Laboratory data

[measured] SrTiO3 (perovskite, cubic or pseudocubic perovskite cell): unit cell = a = 3.91 Å
[measured] Li2PbF6 (P-31m, Li2ZrF6 type): unit cell = a = 5.01 Å, c = 4.66 Å
[measured] RhSbAs (CoSb2 type): unit cell = a = 6.36 Å, b = 6.28 Å, c = 6.41 Å
[measured] GdFe10.5Ti1.5 (I4/mmm, polycrystal, ThMn12 type, as-quenched melt-spun ribbon, nominal composition): unit cell = a = 8.5 Å, c = 4.8 Å
[measured] Mn0.992Fe2.008O4 (Fd-3m, spinel, quenched from 1400 C in 0.001 atm O2): unit cell = a = 8.52 Å
[measured] CuTi (γ, tetragonal): unit cell = a = 3.11 Å, c = 5.89 Å
[measured] Ca2BAsO4(OH)4 (cahnite): unit cell = a = 7.1 Å
[measured] La (ABAC hexagonal, 298 K): unit cell = a = 3.77 Å
[measured] Yb5Ga2Sb6 (orthorhombic): unit cell = b = 22.91 Å
[measured] Mn (beta, cubic, 298 K): unit cell = a = 6.3 Å
[measured] CeSi2 (I41/amd, ThSi2 type): unit cell = a = 4.16 Å
[measured] Zr (Im-3m, β, bcc, high-temperature phase, stable above 1135 K): unit cell = a = 3.62 Å
[measured] Er2S3 (monoclinic): unit cell = a = 10.07 Å, b = 4 Å, c = 17.33 Å
[measured] Ac (fcc): unit cell = a = 5.31 Å
[measured] ZnWO4 (wolframite): unit cell = a = 4.69 Å, b = 5.72 Å, c = 4.92 Å
[measured] Rb(UO2)(NO3)3 (R-3c): unit cell = a = 9.38 Å, c = 18.9 Å
[measured] ZnBr2 (R-3m, CdCl2 type): unit cell = a = 3.92 Å, c = 18.73 Å
[measured] Ca12Ba(SiO4)4(SO4)2O3 (dargaite): unit cell = a = 7.19 Å, c = 41.29 Å
[measured] Ni50.14Ti49.86 (Pm-3m, B2 austenite, 340 K): unit cell = a = 3.02 Å
[measured] Ba2In1.9Ti0.1O5.05 (brownmillerite): unit cell = a = 6.05 Å, b = 16.83 Å, c = 5.96 Å
[measured] RbClO4 (cubic): unit cell = a = 7.72 Å
[measured] Be(OH)2 (clinobehoite): unit cell = a = 11.02 Å, b = 4.75 Å, c = 8.65 Å
[measured] Mg0.85Cd0.15Fe2O4 (Fd-3m, ceramic, spinel, sintered at 910 C with 2.5 wt% Bi2O3, minor Bi24Fe2O39 second phase, 303 K): unit cell = a = 8.5 Å
[measured] Th3Os4Ge13 (Pm-3n, Pr3Rh4Sn13 type): unit cell = a = 9.1 Å